Laboratory data

- TeBr2 (against 125I/Cu, at liquid nitrogen temperature, for Te): isomer shift (experimental) 0.3 mm/s
- Fe2O3 (hematite, relative to metallic iron foil; red pigment in mural fragment, for Fe, 298 K): isomer shift (experimental) 0.38 mm/s
- Gd3Fe5O12 (Ia-3d, powder, garnet, 24(d) site, relative to alpha-Fe at room temperature, for Fe, 298 K): isomer shift (experimental) 0.17 mm/s
- FeNb0.4W0.6O4 (Fe3+ doublet, relative to Rh matrix, for Fe, 77 K): isomer shift (experimental) 0.41 mm/s
- FeOOH (powder, goethite, against metallic iron; natural, in sedimentary rock, possibly Al/Ti substituted, for Fe, 78 K): isomer shift (experimental) 0.47 mm/s
- AuCN (relative to Au/Pt source at 4.2 K, for Au, 4.2 K): isomer shift (experimental) 2.11 mm/s
- Cu5FeS4 (bornite, relative to metallic iron, for Fe, 77 K): isomer shift (experimental) 0.52 mm/s
- Fe4(OH)8Cl (green rust one, GR1(Cl), relative to alpha-Fe; Fe(II) site D1; interlayer water omitted from formula, for Fe, 78 K): isomer shift (experimental) 1.27 mm/s
- La0.5Ca0.5FeO3 (perovskite, relative to Fe foil, average Fe3.5+, for Fe, 300 K): isomer shift (experimental) 0.2 mm/s
- Pd2MnSb0.9Sn0.1 (relative to InSb at 100 K, for Sb, 100 K): isomer shift (experimental) 1.2 mm/s
- Fe3(PO4)2(H2O)8 (vivianite, vs room-temperature alpha-Fe; Fe2+ at M2; third natural sample, partly oxidised, for Fe, 298 K): isomer shift (experimental) 1.23 mm/s
- Ti0.5Fe2.5O4 (Fd-3m, spinel, relative to iron metal; A site Fe3+, subspectrum 2, for Fe, 298 K): isomer shift (experimental) 0.15 mm/s
- Fe3O4 (magnetite, A-site, relative to stainless steel, for Fe, 300 K): isomer shift (experimental) 0.4 mm/s
- Fe0.65Mn0.265Al0.075C0.01 (polycrystal, fcc austenite, relative to alpha-Fe, mean of hyperfine field distribution, for Fe, 298 K): isomer shift (experimental) -0.19 mm/s
- TmFe4B (against alpha-Fe, 6i site, for Fe, 77 K): isomer shift (experimental) -0.06 mm/s
- Rb3Fe(CN)6(H2O)2 (against sodium nitroprusside, for Fe): isomer shift (experimental) 0.24 mm/s
- Na2SnS3 (relative to BaSnO3 source at room temperature, for Sn, 77 K): isomer shift (experimental) 1.37 mm/s
- Fe3Al0.5Si0.5 (relative to alpha-Fe; Fe with 4 Fe nearest neighbours (A,C site), for Fe, 298 K): isomer shift (experimental) 0.21 mm/s
- Fe(OH)2 (vs alpha-Fe, for Fe, 298 K): isomer shift (experimental) 1.18 mm/s
- Eu0.17C (graphite intercalation compound, against EuF3, for Eu, 300 K): isomer shift (experimental) -11.7 mm/s
- Y3Fe5O12 (garnet, against 310 stainless steel; octahedral site, for Fe, 298 K): isomer shift (experimental) 0.57 mm/s
- Fe78Si9B13 (amorphous, against alpha-Fe, as-quenched, for Fe, 298 K): isomer shift (experimental) 0.107 mm/s
- Ru(NH3)6Cl3 (relative to Ru metal, for Ru, 4.2 K): isomer shift (experimental) -0.49 mm/s
- K2FeO4 (relative to 57Co in Pt source, for Fe, 298 K): isomer shift (experimental) -1.269 mm/s